Experimental results

Task: give the experimental result for SiC (P63mc, (0001) face, 4H, n-type, as-deposited, with TiW).
Answer: Schottky barrier for electrons 1.23 eV